Fe0.651Ni0.349 (293 K) was studied experimentally, and its resistivity equals 75 μΩ cm.

As measured, Ca12Al14O32 (C12A7 electride (C12A7:e-), approximate; electron-doped electride, metallic conduction, 298 K) is found to have a resistivity of 666.7 μΩ cm.